[experimental] Si3N4 (ceramic, typical value): Poisson's ratio = 0.26